Experimental results

composition, source, monoclinic angle β [°]
Eu2(SO4)3(H2O)8 (monoclinic), measured, 102.25
Ti3O5 (delta), measured, 109.33
"Ce3Fe27.4Ti1.6 (Nd3(Fe,Ti)29 type)", measured, 96.7
Re3P4 (monoclinic), measured, 114.07
Na3NbO4 (monoclinic), measured, 109.13
PbSeO3 (molybdomenite), measured, 106.4
As8S9 (alacranite), measured, 101.84
Rb3(AlSe2)3(GeSe2)7 (monoclinic), measured, 90.36
Mg4.7Fe2.3Si8O22(OH)2 (cummingtonite), measured, 101.92
(Co(H2O)(NH3)5)2(S2O6)3(H2O)2, measured, 95.99
KYbSiS4 (monoclinic), measured, 108.09
Cu(AlS2)(GeS2)4 (monoclinic), measured, 119.52
Na0.5Cd0.75PS3(H2O)1.88, measured, 108.85
"FePS (arsenopyrite type, 298 K)", measured, 112.5
"Cu2SiSe3 (β, monoclinic)", measured, 107.67
LiNb3O8 (monoclinic), measured, 107.34
AgPbSbS3 (freieslebenite), measured, 92.25
"NaFeF4 (monoclinic, 298 K)", measured, 101.88
"Ca4(PO4)2O (monoclinic (hilgenstockite), 298 K)", measured, 90.9
"Cd(OH)2 (γ, 133 K)", measured, 91.52
K2CsHo(PO4)2 (monoclinically distorted glaserite type), measured, 90
CaHoO2.5 (monoclinic), measured, 92.3
Dy2O3 (monoclinic), measured, 100
Na2Mg3Fe2Si8O22(OH)2 (magnesio-riebeckite), measured, 103.7
"Cs11O3Rb2 (I, Rb/Cs ratio not determined analytically, 223 K)", measured, 108.94
"Ca2B6O11(H2O)5 (colemanite, monoclinic)", measured, 110.12
"NaAl2(AlSi3O10)(OH)2 (paragonite, 2M1 mica, 298 K)", measured, 95.17
H8V6O16 (doloresite), measured, 90.3
Na2Ca2(Al2Si3O10)3(H2O)8 (mesolite), measured, 90
"Mn7(SiO4)3(OH)2 (leucophoenicite, P21/a setting)", measured, 103.93
Al13Co4 (monoclinic Al13Co4), measured, 107.9
Cu2O(SeO3) (form II), measured, 92.17